Reported measurements

Zn (bulk) was studied experimentally, and its superconducting temperature equals 0.85 K.
Mo0.2375Re0.2375Ru0.2375Rh0.2375Ti0.05 (hcp) was studied experimentally, and its superconducting temperature equals 3.6 K.
Ba0.6K0.4BiO3 (perovskite, approximate value) was studied experimentally, and its superconducting temperature equals 30 K.
As measured, Bi (amorphous) is found to have a superconducting temperature of 6.12 K.
Mo0.5Re0.5 (P42/mnm, D8b) was studied experimentally, and its superconducting temperature equals 7.3 K.
Bi2Sr2CaCu2O8 (Bi-2212, approximate) was studied experimentally, and its superconducting temperature equals 90 K.
As measured, K3C60 (film, K-doped C60 film) is found to have a superconducting temperature of 19.2 K.
BaPb0.75Bi0.25O3 (composition approximate) was studied experimentally, and its superconducting temperature equals 13 K.